Experimental results

When PdSn2 (tetragonal, low-temperature) is measured, the unit cell is a = 6.49 Å, c = 24.378 Å.
When Nb3Sn (Pm-3n, Cr3Si type, 75 at.% Nb) is measured, the unit cell is a = 5.291 Å.
Researchers measured K2PbCu(NO2)6 (J2_1 or related) and found that its unit cell is a = 10.6 Å.
Researchers measured Ga2O3 (R-3c, α) and found that its unit cell is a = 4.98 Å, c = 13.43 Å.
Researchers measured In0.49Ga0.51P and found that its unit cell is a = 5.65 Å.
Researchers measured Cd(OH)1.6Cl0.4 (P-3m1, CdI2 type (C6)) and found that its unit cell is a = 3.59 Å, c = 5.01 Å.
When FeTe (P4/nmm, polycrystal, tetragonal, 300 K) is measured, the unit cell is a = 3.822 Å, c = 6.281 Å.
When K0.5Rb0.5MnF3 (cubic) is measured, the unit cell is a = 4.227 Å.